Measured properties

HgTlAsS3 (christite, natural) | experimental | monoclinic angle β 96.7 °
In5Sn8Sb13Se35 | experimental | monoclinic angle β 105.54 °
TlPbAs2SbS6 (jentschite) | experimental | monoclinic angle β 108.06 °
FeSO4(H2O) (szomolnokite, natural, minor Zn and Mg) | experimental | monoclinic angle β 116.66 °
Ba2TbBiO6 (monoclinic double perovskite, B-site ordering about 70%) | experimental | monoclinic angle β 89.888 °
Cu3(CO3)2(OH)2 (azurite) | experimental | monoclinic angle β 87.6 °
U2Na(PO4)3 | experimental | monoclinic angle β 101.36 °
Ca2B2O5 (monoclinic) | experimental | monoclinic angle β 92.92 °
Nd4Al2O9 | experimental | monoclinic angle β 109.5 °
Ba8Sb6S17 | experimental | monoclinic angle β 90.94 °
BaCd(PO3)4 | experimental | monoclinic angle β 90.79 °
NH4ZrF5 (γ) | experimental | monoclinic angle β 87 °
Mg5Al5Si6O21(OH)7 (powder, pumpellyite) | experimental | monoclinic angle β 97.75 °
BaNa4Ti2B2Si10O30 (leucosphenite) | experimental | monoclinic angle β 93.4 °
K2Au2Ge2Se6 (monoclinic) | experimental | monoclinic angle β 115.37 °
Ba2Li3(PO3)7 (P21/a setting) | experimental | monoclinic angle β 104.48 °
CuAg2PbBi6S13 (mummeite) | experimental | monoclinic angle β 92.9 °
K2ZrF6 (monoclinic) | experimental | monoclinic angle β 90.3 °
FeTeO3(OH)(H2O) (sonoraite) | experimental | monoclinic angle β 108.5 °
Tm2Rh3Ge5 (Lu2Co3Si5 type) | experimental | monoclinic angle β 92.4 °
La5O4Cl3(TeO3)2 | experimental | monoclinic angle β 91.77 °
NaSb (monoclinic) | experimental | monoclinic angle β 117.6 °
Mn2V2O7 | experimental | monoclinic angle β 103.57 °
Ca4Al8Si8O32(H2O)18 (gismondine) | experimental | monoclinic angle β 92.42 °
ErOOH (monoclinic) | experimental | monoclinic angle β 109.3 °
K1.46Sn3.09Bi7.45Se15 (monoclinic) | experimental | monoclinic angle β 98.55 °
Ag4HgGe2S7 (monoclinic) | experimental | monoclinic angle β 93.398 °
NaAgIn2GeS6 (monoclinic) | experimental | monoclinic angle β 110 °
AuBr3 (P21/c setting) | experimental | monoclinic angle β 119.74 °
FeZn13 (ξ, monoclinic) | experimental | monoclinic angle β 127.3 °
Th2(BO4)(PO4) (monoclinic) | experimental | monoclinic angle β 103.75 °
Pb2(UO2)3O2(AsO4)2(H2O)5 (hügelite) | experimental | monoclinic angle β 96.492 °